Reported measurements

## V (at 633 nm)
Measured results
refractive index: 3.5279

## PbU4O13(H2O)4 (Cmc21, at 589 nm, fourmarierite, middle principal value)
Measured results
refractive index: 1.885

## Ba (at 589 nm)
Measured results
refractive index: 0.9

## NiSO4(H2O)7 (P212121, at 589 nm, morenosite, least principal value)
Measured results
refractive index: 1.467

## InAs (at 413 nm, cubic)
Measured results
refractive index: 3.331

## Na4P2O6(H2O)10 (at 589 nm)
Measured results
refractive index: 1.477

## SiC (at 671 nm, α, along c)
Measured results
refractive index: 2.667

## NaPO3(H2O)2 (at 589 nm, middle principal value)
Measured results
refractive index: 1.4

## H2O (at 589 nm, hexagonal ice, greatest principal value)
Measured results
refractive index: 1.3104

## Ca5(PO4)3F (at 587.6 nm)
Measured results
refractive index: 1.63

## TiSi2 (at 193.7 nm, C54, along a)
Measured results
refractive index: 0.768

## Mg1.6Fe0.4SiO4 (Pnma, at 589 nm, olivine, least principal value)
Measured results
refractive index: 1.674

## CsBr (at 2000 nm, 300 K)
Measured results
refractive index: 1.6706

## ZrSiO4 (at 589 nm, zircon, single value listed)
Measured results
refractive index: 1.93

## Li2SO4(H2O) (at 1530 nm, least principal value, 298 K)
Measured results
refractive index: 1.4485

## KBe2BO3F2 (at 589.3 nm, in the basal plane)
Measured results
refractive index: 1.479

## Si (polycrystal, at 248 nm, polysilicon)
Measured results
refractive index: 1.69

## NaH2AsO4(H2O) (at 671 nm, orthorhombic, greatest principal value)
Measured results
refractive index: 1.5563

## Al2O3 (at 1000 nm, sapphire, along c)
Measured results
refractive index: 1.746

## Pb0.88La0.08(Ti0.35Zr0.65)O3 (at 550 nm, 298 K)
Measured results
refractive index: 2.45

## Mg2SiO4 (at 589 nm, forsterite)
Measured results
refractive index: 1.66

## NaCl (at 206.6 nm)
Measured results
refractive index: 1.75

## RbH2PO4 (at 347.2 nm, along c, 298 K)
Measured results
refractive index: 1.4969

## (NH4)2(UO2)2(AsO4)2(H2O)8 (at 589 nm, in the basal plane)
Measured results
refractive index: 1.611

## BaB2O4 (in the basal plane)
Measured results
refractive index: 1.6707

## KBr (at 10000 nm, 298 K)
Measured results
refractive index: 1.53

## Cr (at 589.29 nm)
Measured results
refractive index: 3.2112

## MgO (at 633 nm, cubic)
Measured results
refractive index: 1.74

## Zn(ClO4)2(H2O)6 (P6/mmm, at 589 nm, least principal value)
Measured results
refractive index: 1.48

## Zn(ClO4)2(H2O)6 (at 589 nm, along c)
Measured results
refractive index: 1.487

## Al0.3Ga0.7As (at 898 nm)
Measured results
refractive index: 3.385

## ZnS (F-43m, at 500 nm, sphalerite)
Measured results
refractive index: 2.42